Values from experiment

H2O (ice) by measurement -> melting point 273 K